| formula | heat of adsorption [kcal/mol], lab-measured |
|---|---|
| Cu2O (initial heat, fast chemisorption, for CO) | 20 |
| W (desorption energy as neutral atoms, zero coverage, for Cs) | 65 |
| Ta (physisorption, approximate value, for Xe) | 5.3 |
| Ti (film, initial heat, low coverage, evaporated film, for CO) | 153 |
| W ((211) face, initial heat, for H2) | 40 |
| Ni ((110) face, β1, β2 states, for H2, 298 K) | 21.5 |
| W ((100) face, desorption activation energy, most tightly bound state, for H2) | 32 |
| Pt ((111) face, M-H bond energy, relative to free H atoms, derived from H2 desorption energy, for H) | 59 |
| Mo (chemisorption, for O2) | 172 |